Reported measurements

MnSO4 (powder, α) by measurement -> unit cell a = 5.26 Å
BiMnO3 (powder, distorted perovskite, pseudotriclinic perovskite subcell, Z = 1, high-pressure synthesised, 300 K) by measurement -> unit cell c = 3.95 Å
Pb10P4Si2O26 (apatite) by measurement -> unit cell a = 9.78 Å, c = 7.33 Å
SmBa2Cu3O7 (orthorhombic 1-2-3) by measurement -> unit cell a = 3.85 Å, b = 3.9 Å, c = 11.72 Å
Ba(OH)2(H2O) (γ (monoclinic)) by measurement -> unit cell a = 7.05 Å, b = 4.18 Å, c = 6.33 Å
SbSBr (orthorhombic) by measurement -> unit cell a = 8.2 Å, b = 9.7 Å, c = 4 Å
TiTe2 (hexagonal) by measurement -> unit cell a = 3.77 Å, c = 6.49 Å
DyAsO4 (I41/amd, zircon type) by measurement -> unit cell a = 7.07 Å, c = 6.31 Å
CdLa2O2Se2 (tetragonal) by measurement -> unit cell a = 4.07 Å
I (orthorhombic) by measurement -> unit cell a = 4.79 Å, b = 7.23 Å, c = 9.79 Å
AmBr3 (PuBr3 type) by measurement -> unit cell a = 12.6 Å, c = 9.12 Å
Hg0.8Nb0.2Ba2CuO4.3 (powder, 1201) by measurement -> unit cell a = 3.88 Å, c = 9.46 Å
MnSiO3 (rhodonite, 298 K) by measurement -> unit cell a = 7.68 Å, b = 11.82 Å, c = 6.71 Å
KBr (Fm-3m, rock salt) by measurement -> unit cell a = 6.6 Å
Li3Au (Fm-3m, Fe3Al type (D0_3)) by measurement -> unit cell a = 6.3 Å
Li4Ti5O12 (Fd-3m, spinel) by measurement -> unit cell a = 8.36 Å